Values from experiment

Experiments find that Si (singly negative defect contribution to intrinsic diffusivity, for As) has an activation energy of diffusion of 4.1 eV.
Experiments find that RbBr (intermediate-temperature region, for Kr, 465 to 595 K) has an activation energy of diffusion of 1.68 eV.
Experiment gives SiO2 (amorphous, for P) an activation energy of diffusion of 2.3 eV.
Experiment gives Si (near-surface region, high Au concentration, dissociative diffusion, for Au, 1223 to 1373 K) an activation energy of diffusion of 1.19 eV.
Experiments find that Mo (Im-3m, bcc, for Mo) has an activation energy of diffusion of 4.74 eV.
Experiment gives GaAs (F-43m, zincblende, surface alloying, for Se) an activation energy of diffusion of 4.16 eV.
Experiment gives InAs (for Ag, 873 to 1123 K) an activation energy of diffusion of 0.259 eV.
Experiments find that Ni (for Co) has an activation energy of diffusion of 2.95 eV.
Experiments find that Si (for C) has an activation energy of diffusion of 2.9 eV.
Experiments find that Si (interstitial oxygen, hydrogen-enhanced diffusion, for O) has an activation energy of diffusion of 2 eV.
Experiments find that GaP (for Zn) has an activation energy of diffusion of 2.1 eV.
Experiments find that Si (apparent diffusivity, vacancy-controlled, for Au) has an activation energy of diffusion of 3.12 eV.
Experiment gives ZnSe (F-43m, zinc blende, undoped, above 760 C, for Zn) an activation energy of diffusion of 3 eV.
Experiments find that Si (interstitial oxygen, for O, 543 to 973 K) has an activation energy of diffusion of 2.53 eV.
Experiments find that Au (for Au) has an activation energy of diffusion of 1.75 eV.
Experiment gives Pb (Fm-3m, fcc, for Pb) an activation energy of diffusion of 1.1231 eV.
Experiment gives Si (for H, 1240 to 1480 K) an activation energy of diffusion of 0.48 eV.
Experiment gives ZrH1.54 (for H, 313 to 393 K) an activation energy of diffusion of 0.54 eV.
Experiment gives Fe (α, for C) an activation energy of diffusion of 0.87 eV.
Experiments find that CoO (Fm-3m, NaCl type, for O) has an activation energy of diffusion of 3 eV.
Experiments find that PbTe (tracer, Te-rich crystals, for Pb, 823 to 973 K) has an activation energy of diffusion of 2.65 eV.
Experiment gives Si (for As) an activation energy of diffusion of 4.05 eV.
Experiments find that InSb (for Cu) has an activation energy of diffusion of 0.37 eV.
Experiment gives MgO (for Sr) an activation energy of diffusion of 3.5 eV.